In5La4S13 (Pbam, Nd4In5S13 type, average in InS6 octahedra, for In-S) by measurement -> bond length 2.6 Å
AgCl (Fm-3m, rock-salt, for Ag-Cl) by measurement -> bond length 2.8 Å
Cd3(AsO4)2 (P21/c, graftonite structure, shortest of several distances, for Cd-O) by measurement -> bond length 2.1 Å
Ce (hcp, for Ce-Ce) by measurement -> bond length 3.6 Å
Cu(NH3)4SeO4 (longest of four Se-O bonds, for Se-O) by measurement -> bond length 1.6 Å
CePO4 (P3121, average, 8-coordinate Ce, for Ce-O) by measurement -> bond length 2.5 Å
Th2Co7 (P63/mmc, powder, α, Ce2Ni7 type, for Co-Co) by measurement -> bond length 2.5 Å
HgBa2Ca2Cu3O8 (Hg-1223, dumbbell (apical) bond, for Hg-O) by measurement -> bond length 2 Å
OsCl4 (ZrCl4 type, shortest of the inequivalent bonds, for Os-Cl) by measurement -> bond length 2.3 Å
SnS (Pnma, GeS type, for Sn-S) by measurement -> bond length 2.6 Å
SiO2 (silicalite, mean, for Si-O) by measurement -> bond length 1.6 Å
H2O (P63/mmc, ice Ih, average hydrogen-bonded O...O distance, for O-O, 80 K) by measurement -> bond length 2.8 Å
Mg (A3, for Mg-Mg, 298 K) by measurement -> bond length 3.2 Å
KBaFe2(PO4)3 (P213, powder, langbeinite type, P-O(4), for P-O, 4.2 K) by measurement -> bond length 1.5 Å
Xe (Fm-3m, fcc, for Xe-Xe, 4 K) by measurement -> bond length 4.3 Å
KAlSiO4 (P63, kalsilite, mean of 9 K-O distances, for K-O) by measurement -> bond length 3 Å